Laboratory data

In0.98Mn0.02As (film, 2e+18 carriers per cm³, cyclotron mobility in high magnetic field, p-type, 298 K) by measurement -> hole mobility 480 cm²/(V s)
FeSb2S4 (p-type, 295 K) by measurement -> hole mobility 3.6 cm²/(V s)